Experimental results

composition & method & bulk modulus [GPa] \\
\hline
TlCl & experiment & 23.8 \\
SiO2 (quartz, literature value used as rock-model input) & experiment & 38.3 \\
PbHfO3 (orthorhombic perovskite) & experiment & 142 \\
Re (P63/mmc, hcp) & experiment & 360 \\
SnO2 (P42/mnm, rutile) & experiment & 203 \\
SrTiO3 & experiment & 172 \\
Pd77.5Cu6Si16.5 (amorphous) & experiment & 167 \\
Os & experiment & 412 \\